With a bandgap of 1.2 eV, osmium diphosphide is a semiconductor. OsMo is a metallic conductor, and has no bandgap. What is the bandgap of LaOs₄Sb₁₂? It has none, as it is a metal. SrOs₄As₁₂ has a bandgap of 0 eV. It is a metal. YbOs₄Sb₁₂ has no bandgap: it is a metal. What is the bandgap of osmium tetraphosphide? It is 0.4 eV. ThOs₃B₂ is metallic, so its bandgap is 0 eV. Os₂Sc is a metal ($E_g$ = 0 eV). YOs₄P₁₂ has no bandgap: it is a metal. YOs₃B₂ is a metallic conductor, and has no bandgap.